Reported measurements

According to lab measurements, SiC has a band gap of 2.83 eV.
In the laboratory, SrTiO3 (perovskite, indirect) shows a band gap of 3.25 eV.
According to lab measurements, ZnSe (direct, mainly room-temperature values) has a band gap of 2.67 eV.
According to lab measurements, ZnO (intrinsic, undoped) has a band gap of 3.4 eV.